Measured properties

By experiment, one obtains for SrO a volume thermal expansion coefficient of 42 10⁻⁶/K.
Measurements on C (graphite, used as constant above 298 K) yield a volume thermal expansion coefficient of 28.5 10⁻⁶/K.
By experiment, one obtains for Mg3Al2Si3O12 (298 K) a volume thermal expansion coefficient of 19 10⁻⁶/K.
Measurements on Fe3O4 (magnetite, 293 to 673 K) yield a volume thermal expansion coefficient of 35 10⁻⁶/K.
By experiment, one obtains for Zr (Hf content below 0.01%, 473 K) a volume thermal expansion coefficient of 21.02 10⁻⁶/K.
By experiment, one obtains for Ho5Co6Sn18 (I41/acd, polycrystal, Tb5Rh6Sn18 type, 298 to 753 K) a volume thermal expansion coefficient of 34 10⁻⁶/K.
Measurements on Lu2W0.5Mo2.5O12 (orthorhombic, 473 to 1073 K) yield a volume thermal expansion coefficient of -16.1 10⁻⁶/K.
Measurements on MnTe (P63/mmc, α, NiAs type, peak value near Néel temperature, 300 K) yield a volume thermal expansion coefficient of 108 10⁻⁶/K.
By experiment, one obtains for PtTe2 (P-3m1, powder, Cd(OH)2 type, 293 to 864 K) a volume thermal expansion coefficient of 39 10⁻⁶/K.
By experiment, one obtains for CoSb2 (monoclinic, 500 K) a volume thermal expansion coefficient of 42 10⁻⁶/K.
By experiment, one obtains for Mn3Al2(SiO4)3 (garnet (spessartite), 1073 K) a volume thermal expansion coefficient of 34 10⁻⁶/K.
By experiment, one obtains for BiCl3 (78 to 194 K) a volume thermal expansion coefficient of 150 10⁻⁶/K.
By experiment, one obtains for Mg3Al2(SiO4)3 (garnet, 293 K) a volume thermal expansion coefficient of 19 10⁻⁶/K.
Measurements on Mg2SiO4 (Pnma, olivine, 298 K) yield a volume thermal expansion coefficient of 24.65 10⁻⁶/K.
By experiment, one obtains for LiBr (mean over a range from 273 K) a volume thermal expansion coefficient of 140 10⁻⁶/K.
Measurements on Al (Fm-3m, fcc) yield a volume thermal expansion coefficient of 68.1 10⁻⁶/K.
By experiment, one obtains for Sn a volume thermal expansion coefficient of 67 10⁻⁶/K.
Measurements on LiAlSi2O6 (C2/c, spodumene, 297 to 1033 K) yield a volume thermal expansion coefficient of 22.2 10⁻⁶/K.
By experiment, one obtains for Mg0.9Fe0.1SiO3 (perovskite, 250 to 373 K) a volume thermal expansion coefficient of 18.9 10⁻⁶/K.
By experiment, one obtains for Y2(WO4)3 (Pbcn, orthorhombic, 473 to 1073 K) a volume thermal expansion coefficient of -22 10⁻⁶/K.
Measurements on AgCl yield a volume thermal expansion coefficient of 93 10⁻⁶/K.
By experiment, one obtains for P4 (P4 molecular crystal, above the first-order transition, at about 0.9 of melting temperature) a volume thermal expansion coefficient of 360 10⁻⁶/K.
Measurements on Na (160 K) yield a volume thermal expansion coefficient of 180 10⁻⁶/K.
By experiment, one obtains for PbWO4 (I41/a, PbWO4-I, scheelite type, 200 to 300 K) a volume thermal expansion coefficient of 49.2 10⁻⁶/K.